Table 3. Band gap of some solids
Material	Eg (eV)
CuIn3Se5	1.21
LiInS2	3.57